Reported measurements

Researchers measured Si (film, undoped polysilicon, 293 to 673 K) and found that its linear thermal expansion coefficient is 2.81 10⁻⁶/K.
Researchers measured Ni (commercially pure nickel 200, hardened) and found that its linear thermal expansion coefficient is 13.3 10⁻⁶/K.
Researchers measured Al2O3 (along c) and found that its linear thermal expansion coefficient is 9.5 10⁻⁶/K.
Researchers measured Si (rounded literature value for wafer substrate) and found that its linear thermal expansion coefficient is 3 10⁻⁶/K.
When Mn (β, 1000 K) is measured, the linear thermal expansion coefficient is 43.2 10⁻⁶/K.
When Nb3Ge (Pm-3n, A15, 293 K) is measured, the linear thermal expansion coefficient is 6.7 10⁻⁶/K.
When SiO2 (amorphous, fused silica, 99.99% pure, 296 K) is measured, the linear thermal expansion coefficient is 0.55 10⁻⁶/K.
Researchers measured K (bcc, mean value, mostly over 0-100 C) and found that its linear thermal expansion coefficient is 84 10⁻⁶/K.
Researchers measured Al2O3 (ceramic, 99.9 wt% pure, 298 to 1473 K) and found that its linear thermal expansion coefficient is 8.3 10⁻⁶/K.
When LiH (Fm-3m, NaCl type, 6Li isotope, 83 to 298 K) is measured, the linear thermal expansion coefficient is 21 10⁻⁶/K.
Researchers measured TiO2 (P42/mnm, rutile) and found that its linear thermal expansion coefficient is 8.4 10⁻⁶/K.
When Sn (373 K) is measured, the linear thermal expansion coefficient is 23.8 10⁻⁶/K.
When CaCO3 (R-3c, calcite, in the basal plane, 298 K) is measured, the linear thermal expansion coefficient is -7.4 10⁻⁶/K.
Researchers measured Zr0.92Y0.16O2.08 (typical value, 8 mol% Y2O3) and found that its linear thermal expansion coefficient is 10.8 10⁻⁶/K.
Researchers measured Ce2Mg3(NO3)12(H2O)24 (trigonal, in the basal plane, 200 K) and found that its linear thermal expansion coefficient is 14.3 10⁻⁶/K.
When Al2O3 is measured, the linear thermal expansion coefficient is 6.75 10⁻⁶/K.
Researchers measured SiO2 (amorphous, fused silica, 278 to 308 K) and found that its linear thermal expansion coefficient is 0.52 10⁻⁶/K.
When Pd (mean, from total elongation 0-100 °C, 273 to 373 K) is measured, the linear thermal expansion coefficient is 11.9 10⁻⁶/K.
When Na2.94Zr1.49Si2.2P0.8O10.85 (ceramic, NaSICON, 293 to 1073 K) is measured, the linear thermal expansion coefficient is 7.81 10⁻⁶/K.
When NaBrO3 (573 K) is measured, the linear thermal expansion coefficient is 51.3 10⁻⁶/K.
Researchers measured SiO2 (polycrystal, tridymite, 293 to 473 K) and found that its linear thermal expansion coefficient is 25 10⁻⁶/K.
Researchers measured GdTa3O9 (1273 K) and found that its linear thermal expansion coefficient is 5 10⁻⁶/K.
Researchers measured NbC and found that its linear thermal expansion coefficient is 7.2 10⁻⁶/K.
When Cu (polycrystal, electrodeposited foil, typical) is measured, the linear thermal expansion coefficient is 16.6 10⁻⁶/K.
Researchers measured PrN (90 to 700 K) and found that its linear thermal expansion coefficient is 13 10⁻⁶/K.
Researchers measured SiC (ceramic, sintered, density 3.10 g/cm3, 298 to 1273 K) and found that its linear thermal expansion coefficient is 4 10⁻⁶/K.
Researchers measured Cu (polycrystal, rolled, 99.9% Cu, 293 to 573 K) and found that its linear thermal expansion coefficient is 17.6 10⁻⁶/K.
Researchers measured Zn (in the basal plane) and found that its linear thermal expansion coefficient is 14.2 10⁻⁶/K.
Researchers measured ThO2 (ceramic, not stated whether mean up to T, 1773 K) and found that its linear thermal expansion coefficient is 9.8 10⁻⁶/K.
Researchers measured Be (along c, 293 K) and found that its linear thermal expansion coefficient is 8.9 10⁻⁶/K.
Researchers measured Zr (α, linear fit evaluated at 0 C, in the basal plane, 273 K) and found that its linear thermal expansion coefficient is 5.599 10⁻⁶/K.
When Cr2AlC (along a) is measured, the linear thermal expansion coefficient is 12.8 10⁻⁶/K.